- Nb0.5Ti0.5 (at 5000 nm, annealed 1200 C): refractive index (experimental) 9.68
- Ge (below absorption edge): refractive index (experimental) 4
- Au (film, at 1938 nm): refractive index (experimental) 0.92
- Li (at 2296 nm): refractive index (experimental) 0.661
- Na2CO3(H2O)10 (Cc, at 589 nm, natron, greatest principal value): refractive index (experimental) 1.44
- LiInS2 (at 425 nm, as-grown, least principal value): refractive index (experimental) 2.3472
- Ba2NaNb5O15 (at 532.1 nm, point group mm2, middle principal value): refractive index (experimental) 2.3656
- CdS (at 589 nm, along c): refractive index (experimental) 2.519